Measured properties

Task: give the experimental result for Mo (bcc, 298 K).
Answer: unit cell a = 3.15 Å